| formula | diffusion prefactor D0 [cm²/s], measured |
|---|---|
| Fe (γ, volume diffusion, 63Ni tracer, for Ni, 1403 to 1453 K) | 0.44 |
| Ni (polycrystal, for Fe, 1293 to 1536 K) | 0.074 |
| WC (for W, 2403 to 2573 K) | 7.3 |
| BeO (for C, 1523 to 2073 K) | 0.004 |
| Au (for Te, 908 to 1145 K) | 0.063 |
| KAlSi3O8 (C2/m, orthoclase, natural Or94 grains, cylindrical diffusion model, for Ar, along ac plane, 773 to 1073 K) | 0.014 |
| S (above 100 C, for S) | 2.8e+13 |
| SiO2 (amorphous, for O2, 1223 to 1351 K) | 0.00027 |